Q: What monoclinic angle β has been measured for Na3BN2 (monoclinic)?
A: 111.32 °.